SiO2 (amorphous, fused silica, Corning 7940 fused silica, 273 to 573 K) | experimental | linear thermal expansion coefficient 0.55 10⁻⁶/K
AlN (P63mc, ceramic, wurtzite, hot-pressed, 300 to 1273 K) | experimental | linear thermal expansion coefficient 5.64 10⁻⁶/K
KCl (polycrystal, press-forged, lightly Rb-doped) | experimental | linear thermal expansion coefficient 40 10⁻⁶/K
Pd (Fm-3m, fcc) | experimental | linear thermal expansion coefficient 11.11 10⁻⁶/K
BaTiO3 (cubic, 1073 K) | experimental | linear thermal expansion coefficient 15.1 10⁻⁶/K
Bi (along c, 200 K) | experimental | linear thermal expansion coefficient 17.1 10⁻⁶/K
Na (at STP) | experimental | linear thermal expansion coefficient 70 10⁻⁶/K
Al2O3 (R-3c, sapphire, 298 to 973 K) | experimental | linear thermal expansion coefficient 8.5 10⁻⁶/K
U (α, along [100], 298 to 923 K) | experimental | linear thermal expansion coefficient 36.7 10⁻⁶/K
BeO (ceramic, 99% BeO, 673 to 1073 K) | experimental | linear thermal expansion coefficient 10.3 10⁻⁶/K
ThO2 (273 to 1273 K) | experimental | linear thermal expansion coefficient 8.96 10⁻⁶/K
CdGeP2 (300 K) | experimental | linear thermal expansion coefficient 3.2 10⁻⁶/K
YBa2Cu3O7 (oxygen-deficient, O7-delta, 303 to 773 K) | experimental | linear thermal expansion coefficient 14.4 10⁻⁶/K
BaFe12O19 (ceramic, approximate, commercial magnet material, 293 to 573 K) | experimental | linear thermal expansion coefficient 8.5 10⁻⁶/K
Ca0.9Sr0.1F2 (Fm-3m, powder, fluorite, 678 K) | experimental | linear thermal expansion coefficient 21.03 10⁻⁶/K
S (α, 273 to 373 K) | experimental | linear thermal expansion coefficient 74.3 10⁻⁶/K
Mo0.66Re0.34 (50 wt% Re, well-annealed, provisional values, 2000 K) | experimental | linear thermal expansion coefficient 8.6 10⁻⁶/K
BaB2O4 (R3c, β, along c) | experimental | linear thermal expansion coefficient 36 10⁻⁶/K
HgCl (along a, 100 K) | experimental | linear thermal expansion coefficient 44.1 10⁻⁶/K
SiO2 (amorphous, silica fiber) | experimental | linear thermal expansion coefficient 0.55 10⁻⁶/K
LiSrAlF6 (P-31c, colquiriite, Cr3+-doped, along a) | experimental | linear thermal expansion coefficient 25 10⁻⁶/K
NaI | experimental | linear thermal expansion coefficient 44.7 10⁻⁶/K
Nb2AsC (polycrystal, 211 MAX phase) | experimental | linear thermal expansion coefficient 7.3 10⁻⁶/K
CaF2 (300 K) | experimental | linear thermal expansion coefficient 18.85 10⁻⁶/K